Values from experiment

Experiment gives Ba(ClO3)2(H2O) (C2/c, monoclinic) a density of 3.18 g/cm³.
Experiment gives Re (hexagonal, 293.15 K) a density of 21 g/cm³.
Experiments find that PbI2 (P-3m1, CdI2 type, X-ray density) has a density of 6.211 g/cm³.
Experiments find that CaF2 (693 K) has a density of 3.0955 g/cm³.
Experiments find that La3Fe0.5SnS7 (hexagonal, calculated from lattice parameters) has a density of 4.752 g/cm³.
Experiments find that ZnO (zincite, specific gravity) has a density of 5.7 g/cm³.
Experiments find that Ce2(MoO4)3 (tetragonal, 298 K) has a density of 4.83 g/cm³.
Experiments find that BaCl2(H2O)2 (monoclinic) has a density of 3.05 g/cm³.
Experiments find that Na3AlF6 (cryolite, specific gravity of mineral) has a density of 2.95 g/cm³.
Experiments find that BaCdGeS4 (orthorhombic, directly measured density) has a density of 3.96 g/cm³.
Experiment gives CuSO4(H2O)5 (P-1, chalcanthite, calculated from X-ray cell) a density of 2.288 g/cm³.
Experiment gives SiO2 (amorphous, vitreous silica, after irradiation to 1.71e19 fast neutrons/cm2) a density of 2.2412 g/cm³.